Measured properties

## (NH4)2S2O8 (monoclinic)
Experimental results
density: 2 g/cm³

## Na4BaB2Ti2Si10O30 (leucosphenite, monoclinic)
Experimental results
density: 3.1 g/cm³

## UBi (Fm-3m, sodium chloride structure)
Experimental results
density: 12 g/cm³

## SmAlO3 (powder, tetragonal, X-ray density)
Experimental results
density: 7.2 g/cm³

## NiO (Fm-3m, polycrystal, rock salt)
Experimental results
density: 6.8 g/cm³

## Ca3(PO4)2 (beta, 298 K)
Experimental results
density: 3.1 g/cm³

## Ag3SbS3 (R3c, pyrargyrite)
Experimental results
density: 5.8 g/cm³

## RhSbSe (pyrite-type derivative, ordered, 298 K)
Experimental results
density: 8.6 g/cm³

## Al2O3 (R-3c, ceramic, α, hot-pressed cutting tool)
Experimental results
density: 4 g/cm³

## Ru (hexagonal, printed as specific gravity, 293 K)
Experimental results
density: 12 g/cm³

## Cu11(VO4)6O2 (P-1, fingerite, from X-ray cell)
Experimental results
density: 4.8 g/cm³

## Cu26V2Sn6S32 (cubic, calculated from X-ray lattice parameter)
Experimental results
density: 4.6 g/cm³

## KNaCO3(H2O)6 (monoclinic)
Experimental results
density: 1.6 g/cm³

## Ag6Si2O7 (P2/c, monoclinic)
Experimental results
density: 6.6 g/cm³

## AlB12 (α)
Experimental results
density: 2.6 g/cm³

## Ca2Fe2O5 (Pnma, srebrodolskite, calculated from X-ray cell)
Experimental results
density: 4 g/cm³

## KErO2 (R-3m, α-NaFeO2 type)
Experimental results
density: 6.2 g/cm³

## Ba2YCu3O7
Experimental results
density: 6.4 g/cm³

## Fe2B (tetragonal)
Experimental results
density: 7.4 g/cm³

## CuSe (P63/mmc, klockmannite, from lattice constants)
Experimental results
density: 6.1 g/cm³

## Mg3Al2Si3O12 (pyrope)
Experimental results
density: 3.6 g/cm³

## Mo (printed as specific gravity)
Experimental results
density: 10 g/cm³

## Al2TiO5 (theoretical full density)
Experimental results
density: 3.7 g/cm³

## BaAl12O19 (hexagonal)
Experimental results
density: 3.7 g/cm³